{"formula": "B(OH)3 (at 589 nm, sassolite, triclinic, middle principal value)", "source": "lab-measured", "refractive index": 1.5}
{"formula": "CaFe3Si2O9H (at 589 nm, ilvaite, mean index)", "source": "lab-measured", "refractive index": 1.9}
{"formula": "Al2O3 (sapphire, visible light)", "source": "lab-measured", "refractive index": 1.8}
{"formula": "NaNO3 (at 589 nm, nitratine, in the basal plane)", "source": "lab-measured", "refractive index": 1.6}